Reported measurements

## HgI2 (β, under argon)
Lab-measured results
melting point: 259 °C

## Cr2O3
Lab-measured results
melting point: 2350 °C

## MgNi2 (P63/mmc, C36, made from nickel containing 1.86% Co and 0.47% Fe)
Lab-measured results
melting point: 1145 °C

## Ti5Si3 (hexagonal)
Lab-measured results
melting point: 2120 °C

## PtSn2 (incongruent (peritectic))
Lab-measured results
melting point: 748 °C

## ZrC (cubic)
Lab-measured results
melting point: 3570 °C

## Hg (R-3m, rhombohedral)
Lab-measured results
melting point: -39 °C

## Ti
Lab-measured results
melting point: 1678 °C

## K2TiCl6 (above 1 atm decomposition temperature)
Lab-measured results
melting point: 695 °C

## Sr3N2
Lab-measured results
melting point: 1200 °C

## Zn(NH3)2Cl2
Lab-measured results
melting point: 210.8 °C

## Na3AlF6
Lab-measured results
melting point: 1000 °C

## Ta (bcc)
Lab-measured results
melting point: 3017 °C

## TlBiTe2 (R-3m, rhombohedral)
Lab-measured results
melting point: 535 °C

## S2F2
Lab-measured results
melting point: -165 °C

## Mg(NO3)2(H2O)9 (incongruent, peritectic to hexahydrate)
Lab-measured results
melting point: -14.7 °C

## Ag3SbS3 (pyrargyrite)
Lab-measured results
melting point: 486 °C

## CaF2 (cubic)
Lab-measured results
melting point: 1418 °C

## WB (β, congruent, approximate)
Lab-measured results
melting point: 2800 °C

## Tl6I4Se (tetragonal, congruent)
Lab-measured results
melting point: 432 °C

## CoTiO3 (ilmenite)
Lab-measured results
melting point: 1463 °C

## NaCl (halite)
Lab-measured results
melting point: 800 °C

## H2S2O7 (congruent)
Lab-measured results
melting point: 35.15 °C

## CrB2 (melting or dissociation, not distinguished)
Lab-measured results
melting point: 2200 °C